{"formula": "Rh (100 K)", "source": "measured", "resistivity [μΩ cm]": 0.901}
{"formula": "Al (293 K)", "source": "measured", "resistivity [μΩ cm]": 2.688}
{"formula": "Pb (conductivity, pure, 473 K)", "source": "measured", "resistivity [μΩ cm]": 38}
{"formula": "Pt0.9155W0.0845 (Pt-8 wt% W)", "source": "measured", "resistivity [μΩ cm]": 62}
{"formula": "NbN0.75 (298 K)", "source": "measured", "resistivity [μΩ cm]": 90}
{"formula": "Mo0.969Nb0.031 (3 wt% Nb, 293 K)", "source": "measured", "resistivity [μΩ cm]": 6.6}
{"formula": "Cu (film, metallized layer, less dense than bulk)", "source": "measured", "resistivity [μΩ cm]": 2.1}
{"formula": "Cu (annealed, pure, 293 K)", "source": "measured", "resistivity [μΩ cm]": 1.72}
{"formula": "Ni0.799Fe0.170Mo0.031", "source": "measured", "resistivity [μΩ cm]": 60}
{"formula": "Pu0.965Ga0.035 (δ, 298 K)", "source": "measured", "resistivity [μΩ cm]": 110}
{"formula": "W0.74Re0.26 (polycrystal, 0.5 mm wire, 293 K)", "source": "measured", "resistivity [μΩ cm]": 29.6}
{"formula": "C16SbF5 (conductivity, stage 2, in the basal plane, 300 K)", "source": "measured", "resistivity [μΩ cm]": 2.5}
{"formula": "V (bcc, 293 K)", "source": "measured", "resistivity [μΩ cm]": 19.7}
{"formula": "Cu0.418Pd0.582 (30 wt% Cu, 300 K)", "source": "measured", "resistivity [μΩ cm]": 46.71}
{"formula": "Sb (current 7 deg from trigonal axis, approximate absolute value, along c, 303 K)", "source": "measured", "resistivity [μΩ cm]": 34.6}
{"formula": "Na (Im-3m, bcc, 298 K)", "source": "measured", "resistivity [μΩ cm]": 4.75}
{"formula": "ZrSi2 (film, minimum, rapid thermal processing at 820 C)", "source": "measured", "resistivity [μΩ cm]": 38}
{"formula": "Au (electrical conductivity, high purity, 293 K)", "source": "measured", "resistivity [μΩ cm]": 2.2}
{"formula": "Eu (residual resistivity subtracted, 200 K)", "source": "measured", "resistivity [μΩ cm]": 78}
{"formula": "Co (metallurgically prepared, approximate)", "source": "measured", "resistivity [μΩ cm]": 6.2}
{"formula": "V (bcc, recommended, pure, corrected for thermal expansion, 1000 K)", "source": "measured", "resistivity [μΩ cm]": 62.7}
{"formula": "V (300 K)", "source": "measured", "resistivity [μΩ cm]": 20.3}
{"formula": "Au0.6Pt0.4 (single-phase solid solution)", "source": "measured", "resistivity [μΩ cm]": 40}
{"formula": "Ga (along c, 273 K)", "source": "measured", "resistivity [μΩ cm]": 7.5}